Ru ((0001) face, initial heat, low coverage, for CO) by measurement -> heat of adsorption 160 kJ/mol
SiO2 (second-law, tracer amounts, for HReO4) by measurement -> heat of adsorption 42 kJ/mol
Pd ((100) face, for CO) by measurement -> heat of adsorption 159 kJ/mol
Cu (for H2) by measurement -> heat of adsorption 34 kJ/mol